Q: What zone-centre LO phonon has been measured for CdTe (n-type, 12 K)?
A: 171.4 cm⁻¹.

Q: What zone-centre LO phonon has been measured for AlN (wurtzite, E1, 298 K)?
A: 911.2 cm⁻¹.

Task: give the experimental result for Ga0.47In0.53As (GaAs-type mode).
Answer: zone-centre LO phonon 271 cm⁻¹

Q: What zone-centre LO phonon has been measured for Mg2Si (free-carrier Drude term subtracted, 300 K)?
A: 350 cm⁻¹.

Task: give the experimental result for InN (P63mc, wurtzite, A1).
Answer: zone-centre LO phonon 581 cm⁻¹

Task: give the experimental result for Ga0.47In0.53As (InAs-type mode).
Answer: zone-centre LO phonon 235 cm⁻¹

Q: What zone-centre LO phonon has been measured for GaAs (n-type, carrier density below 7.4e16 cm-3)?
A: 296 cm⁻¹.

Task: give the experimental result for NiO (black NiO, 298 K).
Answer: zone-centre LO phonon 560 cm⁻¹